compound & method & unit cell \\
\hline
KAlSiO4 (kalsilite) & experiment & a = 5.1 Å, c = 8.7 Å \\
LaSb0.5Te1.5 (orthorhombic) & experiment & a = 4.477 Å, b = 4.398 Å, c = 9.263 Å \\
KCeS2 (R-3m, α-NaFeO2 type) & experiment & a = 4.223 Å, c = 21.8 Å \\
Pd0.9Rh0.1 (powder, fcc, 298 K) & experiment & a = 3.882 Å \\
CdTe (F-43m, film, zincblende, strained, annealed in CdCl2 at 470 C, Te excess) & experiment & a = 6.471 Å \\
UNi2 (P63/mmc, MgZn2 type) & experiment & a = 4.963 Å, c = 8.249 Å \\
Dy (α', orthorhombic, α'Dy type, low-temperature phase, below room temperature) & experiment & a = 3.595 Å, b = 6.184 Å, c = 5.678 Å \\
Ga2Sn2S5 (orthorhombic, setting with a > c > b) & experiment & a = 12.41 Å, b = 6.22 Å, c = 10.88 Å \\
InFeCuO4 (R-3m, (1,1)-type) & experiment & a = 3.358 Å \\
InGaMgO4 (R-3m, (1,1)-type) & experiment & a = 3.304 Å \\
PbO (litharge) & experiment & a = 3.976 Å, c = 5.023 Å \\
Ti9Cu2Ru18B8 (P4/mbm, 298 K) & experiment & a = 17.543 Å, c = 2.969 Å \\